{"formula": "Cs2CuCl3Br (orthorhombic)", "source": "experimental", "unit cell": "a = 9.92 Å, b = 7.67 Å, c = 12.57 Å"}
{"formula": "KNO2 (monoclinic)", "source": "experimental", "unit cell": "b = 4.99 Å, c = 7.31 Å"}
{"formula": "Ga (A11, Abma setting)", "source": "experimental", "unit cell": "a = 4.52 Å, b = 4.52 Å, c = 7.66 Å"}
{"formula": "ZrO2 (tetragonal, high-temperature form)", "source": "experimental", "unit cell": "a = 5.08 Å, c = 5.17 Å"}
{"formula": "Ga6Nd (P4/nbm, Ga6Pu type)", "source": "experimental", "unit cell": "a = 5.99 Å, c = 7.61 Å"}
{"formula": "Cu2La4S7 (hexagonal)", "source": "experimental", "unit cell": "a = 10.33 Å, c = 5.83 Å"}
{"formula": "BaPd2As2 (CeMg2Si2 type)", "source": "experimental", "unit cell": "a = 4.35 Å, c = 5.76 Å"}
{"formula": "Co (P63/mmc, powder, hcp, fitted with hcp model)", "source": "experimental", "unit cell": "a = 2.5 Å"}
{"formula": "USi (ζ, orthorhombic)", "source": "experimental", "unit cell": "a = 5.66 Å, b = 7.66 Å, c = 3.91 Å"}
{"formula": "Cu3Sb (Fm-3m, Fe3Al type (D0_3), high-temperature phase)", "source": "experimental", "unit cell": "a = 6.01 Å"}
{"formula": "Mg0.9Mn0.1Fe2O4 (quenched from 1400 C)", "source": "experimental", "unit cell": "a = 8.41 Å"}
{"formula": "Ti4AlN3 (hexagonal)", "source": "experimental", "unit cell": "a = 2.99 Å"}